Laboratory data

LiMnPO4 (olivine) | experimental | magnetic order antiferromagnetic
MnSiN2 | experimental | magnetic order antiferromagnetic
CeAl | experimental | magnetic order antiferromagnetic
DyBa2Cu3O7 (Dy sublattice) | experimental | magnetic order antiferromagnetic
Sr8Mn3N8 (Sr8[MnN3]2[MnN2], isotypic with monoclinic Sr8[FeN3]2[FeN2]) | experimental | magnetic order antiferromagnetic
PuGa3 (R-3m, trigonal (R-3m)) | experimental | magnetic order ferromagnetic
MnCO3 (rhodochrosite) | experimental | magnetic order antiferromagnetic
SnCr2S4 (hexagonal) | experimental | magnetic order ferrimagnetic
Cs0.75Cr1.125(Cr(CN)6)(H2O)5 | experimental | magnetic order ferrimagnetic
Fe0.32NbS2 (stripe, k = (0.5, 0, 0)) | experimental | magnetic order antiferromagnetic
Ce (β (hexagonal, α-La type)) | experimental | magnetic order antiferromagnetic
Bi0.57Sr0.4La0.03FeO3 (G-type, slightly canted, weak ferromagnetic moment; nanocrystalline) | experimental | magnetic order antiferromagnetic